Values from experiment

- W (chemisorption, for H2): heat of adsorption (experimental) 192 kJ/mol
- Co (unsupported Co; desorption minus adsorption activation energy, for H2): heat of adsorption (experimental) 145 kJ/mol